Laboratory data

By experiment, one obtains for Pb0.917Sn0.083 (for Pb) an activation energy of diffusion of 0.84 eV.
Measurements on InAs (for Cd, 923 to 1173 K) yield an activation energy of diffusion of 1.1 eV.